compound, source, activation energy of diffusion [kJ/mol]
"NH4NO3 (I (cubic), for NH4)", lab-measured, 47
"Zr (α, for O, 673 to 1773 K)", lab-measured, 213